Reported measurements

When Rb is measured, the heat capacity is 29.1 J/(mol K).
When W (mean value from 0 C) is measured, the heat capacity is 25.4 J/(mol K).
When FeS2 (Pnnm, marcasite) is measured, the heat capacity is 62.39 J/(mol K).
When PbF2 (Fm-3m, fluorite, 300 K) is measured, the heat capacity is 74.28 J/(mol K).
When KBr (298 K) is measured, the heat capacity is 52.3 J/(mol K).
When UO2 (305 K) is measured, the heat capacity is 64.2 J/(mol K).
When BeCl2 (298 K) is measured, the heat capacity is 62.42 J/(mol K).
Researchers measured Na (293 K) and found that its heat capacity is 29.9 J/(mol K).
When ThO2 (298 K) is measured, the heat capacity is 61.76 J/(mol K).
Researchers measured CaSO4(H2O)0.5 (β, 298.15 K) and found that its heat capacity is 123.8 J/(mol K).
Researchers measured Cd (P63/mmc, hcp, 293 K) and found that its heat capacity is 26.1 J/(mol K).
Researchers measured MnCO3 (rhodochrosite, natural sample, 99.4% Mn on cation site, 298.15 K) and found that its heat capacity is 80.62 J/(mol K).
Researchers measured C (Fd-3m, diamond) and found that its heat capacity is 5.89 J/(mol K).
When Sb (293 K) is measured, the heat capacity is 25.7 J/(mol K).
Researchers measured Sc (hexagonal) and found that its heat capacity is 25.2 J/(mol K).
Researchers measured Be (mean over temperature range, 273 to 373 K) and found that its heat capacity is 16 J/(mol K).